Experimental results

## MnTiO3 (powder, MnTiO3 II (corundum structure))
Experimental results
Curie-Weiss temperature: -175 K

## EuNi2Ge2
Experimental results
Curie-Weiss temperature: -8 K

## YbMnO3 (P63cm, hexagonal, approximate, high-temperature linear fit up to 300 K, along c)
Experimental results
Curie-Weiss temperature: -180 K

## WCl5 (90 to 293 K)
Experimental results
Curie-Weiss temperature: 13 K

## Co2SiO4 (Pnma, orthorhombic)
Experimental results
Curie-Weiss temperature: -65 K

## MnS (γ, approximate, short fit range above Néel temperature)
Experimental results
Curie-Weiss temperature: -932 K

## CeZn5 (P6/mmm, CaCu5 type)
Experimental results
Curie-Weiss temperature: -38 K

## PrCd (Pm-3m, CsCl type, sample with excess rare earth)
Experimental results
Curie-Weiss temperature: 49 K

## NiSO4(NH4)2SO4(H2O)6 (Curie-Weiss fit to paramagnetic susceptibility)
Experimental results
Curie-Weiss temperature: -4 K

## Nd0.5Ca0.4Sr0.1MnO3
Experimental results
Curie-Weiss temperature: 156.76 K

## GdC2
Experimental results
Curie-Weiss temperature: -53 K

## YbPtSb (F-43m, half-Heusler MgAgAs type, Curie-Weiss fit above 20 K)
Experimental results
Curie-Weiss temperature: -5.7 K

## Pb0.98Mn0.02S (Curie-Weiss fit with diamagnetic host term)
Experimental results
Curie-Weiss temperature: -1.848 K

## Fe (extrapolated from inverse susceptibility)
Experimental results
Curie-Weiss temperature: 1093 K

## NiO (NaCl structure)
Experimental results
Curie-Weiss temperature: -1310 K

## MnS (ceramic, α, sintered, extrapolated from 675-1244 K, 1/chi not strictly linear)
Experimental results
Curie-Weiss temperature: -397 K

## GdNiC2 (approximate, along c)
Experimental results
Curie-Weiss temperature: -25 K

## CoCl2(H2O)2 (along b)
Experimental results
Curie-Weiss temperature: -1 K

## PrBa2Cu3O7 (orthorhombic 1-2-3)
Experimental results
Curie-Weiss temperature: -5.25 K

## LiCuVO4 (orthorhombically distorted inverse spinel)
Experimental results
Curie-Weiss temperature: -15 K

## K4MnCl6 (R-3c, powder, K4CdCl6 type, fit above 95 K)
Experimental results
Curie-Weiss temperature: -7.8 K

## YbCo2Zn19.36Ga0.64 (fitted above 100 K, along [111])
Experimental results
Curie-Weiss temperature: -9 K

## Fe (fit above 1100 K)
Experimental results
Curie-Weiss temperature: 1093 K

## TbCu2In (Fm-3m, L2_1 (Heusler))
Experimental results
Curie-Weiss temperature: -33 K